Reported measurements

Task: give the experimental result for Sr2DySbO6 (tetragonal).
Answer: unit cell a = 8.25 Å, c = 8.22 Å

Q: What unit cell has been measured for Cr7C3 (hexagonal)?
A: a = 14.01 Å, c = 4.53 Å.

Task: give the experimental result for CoBr2(H2O)6 (CoCl2·6H2O type, monoclinic).
Answer: unit cell a = 11 Å, b = 7.16 Å, c = 6.9 Å

Q: What unit cell has been measured for EuB6?
A: a = 4.18 Å.

Task: give the experimental result for NaAl11O17 (D5_6).
Answer: unit cell a = 5.59 Å, c = 22.5 Å

Task: give the experimental result for CdO (Fm-3m, film, rock salt, SILAR-grown, from (200) peak).
Answer: unit cell a = 4.66 Å

Q: What unit cell has been measured for Yb2Fe3O7 (P63/mmc, (2,1)-type)?
A: a = 3.47 Å.

Q: What unit cell has been measured for Na6Sn2S7 (monoclinic)?
A: a = 9.39 Å, b = 10.72 Å, c = 15.66 Å.

Task: give the experimental result for Hf2Si (tetragonal).
Answer: unit cell a = 6.48 Å, c = 5.21 Å

Q: What unit cell has been measured for CeBe1.2Al2.8 (I4/mmm, BaAl4 type)?
A: a = 4.18 Å, c = 10.57 Å.

Task: give the experimental result for HAl(UO2)4(AsO4)4(H2O)40 (P42/n, arsenuranospathite).
Answer: unit cell a = 7.16 Å, c = 30.37 Å

Task: give the experimental result for Cu3Sb (TiCu3 type, high-temperature).
Answer: unit cell a = 5.46 Å

Task: give the experimental result for CsBO2.
Answer: unit cell c = 8.37 Å

Task: give the experimental result for YbCl2 (powder, SrI2 type).
Answer: unit cell a = 13.15 Å, b = 6.94 Å, c = 6.69 Å

Q: What unit cell has been measured for CuSm3GeS7 (hexagonal)?
A: c = 5.77 Å.

Q: What unit cell has been measured for I2 (orthorhombic)?
A: a = 7.14 Å, b = 4.67 Å.